Experimental results

- Pb3Bi4Se9 (incongruent): melting point (measured) 720 °C
- NaI (Tl-doped scintillator): melting point (measured) 661 °C
- Er2S3 (δ): melting point (measured) 1730 °C
- Y2O3: melting point (measured) 2440 °C
- CrF3 (rhombohedral): melting point (measured) 1400 °C
- N2O4 (solid): melting point (measured) -9.5 °C
- Cd2P2Se6 (rhombohedral, incongruent): melting point (measured) 755 °C
- TiC (Fm-3m, NaCl type): melting point (measured) 3067 °C
- RbBi2Cl7: melting point (measured) 202 °C
- S: melting point (measured) 114.5 °C
- MnB2 (congruent): melting point (measured) 1988 °C
- OSNBr: melting point (measured) -48 °C
- MgAl2O4 (spinel, congruent, approximate): melting point (measured) 2100 °C
- SbI3: melting point (measured) 165 °C
- NdBr3: melting point (measured) 682 °C
- CrPO4: melting point (measured) 1850 °C